Values from experiment

composition	monoclinic angle β (measured) [°]
Cu8AgBi13S24 (cuprobismutite)	100.5
CoZn13 (ξ, monoclinic)	126.78
Cs2Ga3As5O18 (monoclinic)	93.86
Cs4Re6S13	100.65